formula	defect level below the conduction band (measured) [eV]
Si (Fd-3m, diamond structure, donor, substitutional, approximate, for As)	0.05
Si (acceptor, substitutional Mn, for Mn)	0.43
Si (electron trap E1, n-type, Nb implanted, for Nb)	0.32
GaAs (Cr2+ to Cr3+ + electron in conduction band, optical threshold, semi-insulating, for Cr, 295 K)	0.68
Si (electron-irradiated n-type Czochralski silicon, for vacancy-oxygen complex (A centre))	0.16
GaP (F-43m, zincblende, donor, P site, for S)	0.104
Si (electron trap in n-type, DLTS activation energy, for Au)	0.55
Si (interstitial, E2 level, for V)	0.43
ZnO (donor, for Zn interstitial)	0.05
Si (for vacancy)	0.09
GaN (Si-related deep trap, for Si)	0.59
GaAs (deep donor, approximate value, for As antisite (EL2))	0.75
SiC (P63mc, 6H, donor, for N)	0.1
Si (deep level controlling lifetime in n-type, for Au)	0.54
Si (radiation-induced, for divacancy)	0.39
Si (double donor, singly ionised Te+, substitutional, epitaxially doped, for Te)	0.4112
GaAs (donor, for Si, 4 K)	0.006
GaAs (-/-- transition, E1 trap, apparent activation energy, suggested identity, for As vacancy)	0.045
Si (for vacancy-oxygen pair)	0.18
Ge (donor, ionization energy, for P)	0.012
Si (donor, substitutional on Si site, for P)	0.04
Ge (third acceptor level, substitutional, for Au)	0.04
Si (for divacancy-oxygen complex)	0.5
Si (metastable below 250 K, configuration unknown, for Fe-B pair)	0.52
Ge (donor ionisation energy, for P)	0.012
Ge (donor, optical ionization energy, for Sb, 4.2 K)	0.0098
Si (E centre, for P-vacancy complex)	0.4
Ge (donor, for Sb)	0.0096
GaP (deep donor, on P site, for O)	0.896
SiC (P63mc, 4H, acceptor, cubic site, for Ti)	0.16
CdGeP2 (I-42d, donor, for In, 2.4 to 300 K)	0.25
SiC (film, 4H, EH6/7 centre, transition 0/+, for C vacancy)	1.55